compound	ferroelectric Curie temperature (lab-measured) [°C]
NaNO2	163.8
Gd2(MoO4)3 (β, metastable phase, improper ferroelectric)	159
LiTaO3 (approximate)	600
Bi0.5Na0.5TiO3 (ceramic, perovskite, Curie temperature; ferroelectric to antiferroelectric already at 200 C)	320